Measured properties

compound	saturation magnetostriction (measured) [10⁻⁶]
Co0.8Fe2.2O4 (Fd-3m, spinel, along [100])	-515
Co0.638Fe0.362 (polycrystal, in a field of 1.12e5 A/m; composition converted from wt%)	120
Y3Fe5O12 (Ia-3d, garnet, along [111])	-3
Fe2O3 (P4132, γ (maghemite))	-9
Co0.8Fe2.2O4 (cubic, along [100])	-590
Fe3O4 (magnetite, approximate mean over temperature range, along [100], 120 to 298 K)	-20
Fe3O4 (saturation, along [111], 293 K)	78
Fe (bcc, along [100])	20.5
Fe0.909Al0.091 (along [111], 293 K)	-14
Co0.638Fe0.362 (polycrystal, in a field of 112 kA/m)	120
Ni (polycrystal, longitudinal, best value at saturation)	-34
Co0.5Fe0.5 (along [100])	119.3
CoFe2O4 (Fd-3m, ceramic, spinel, non-oriented, sintered from nanosized powder)	-300
Ni (Fm-3m, fcc, along [100])	-45.9
Y3Fe4.3Sc0.7O12 (garnet, along [100], 77 K)	2.1
Ho3Fe5O12 (Ia-3d, garnet, along [100], 78 K)	-82.2
Fe0.894Si0.106 (along [100], 293 K)	7
Co90Zr9Cr1 (film)	0.26
Mn1.05Fe1.95O4 (along [111], 293 K)	4
Fe0.552Ni0.448 (polycrystal, fcc, 46 wt% Ni, 87 K)	30.7
Fe3O4 (powder, magnetite, particles in magnetic recording tape)	17
Eu3Fe5O12 (along [111], 298 K)	1.8
Fe (Im-3m, bcc, along [100], 298 K)	22.5
Fe83.7Ga16.2C0.08 (value is (3/2)lambda100, not lambda100; water-quenched, along [100])	279